Experimental results

| composition | unit cell, measured |
|---|---|
| Bi4Zr0.2Ti2.8O12 (film, orthorhombic B2cb, layered perovskite (Aurivillius), sol-gel polycrystalline film) | a = 5.466 Å, b = 5.44 Å, c = 33.036 Å |
| LaPt1.8Ge2.2 (P4/nmm) | a = 4.395 Å, c = 10.05 Å |
| Tb3Ni0.5SnS7 (hexagonal) | a = 9.643 Å, c = 6.187 Å |
| Ag2Se (polycrystal, β, orthorhombic, nominal composition, after spark plasma sintering) | a = 4.337 Å, b = 7.069 Å, c = 7.774 Å |
| NiP2 (NiP2 type, monoclinic, annealed at 700 C, with Ni5P4) | a = 6.366 Å |
| Nb0.27Co0.73 (P63/mmc, C36, MgNi2 type, about 73 at% Co, nominal NbCo2) | a = 4.73 Å, c = 15.43 Å |
| Ag3AuS2 (uytenbogaardtite) | a = 9.76 Å, c = 9.78 Å |
| TbCoSn (TiNiSi type) | a = 7.26 Å, b = 4.534 Å |